UPt2Ge2 has no band gap: it is a metal. Pt2Y is a metal, with no band gap. LaPt3Si is metallic, so its band gap is 0 eV. Pt3Y7 is a metallic conductor, and has no band gap. Al2Pt is metallic, so its band gap is 0 eV. SrPt2 is a metal, with no band gap.